Ba2YRuO6 (double perovskite) by measurement -> magnetic order antiferromagnetic